Measured properties

Researchers measured AlSi5N7O (β, calculated from lattice parameters) and found that its density is 3.151 g/cm³.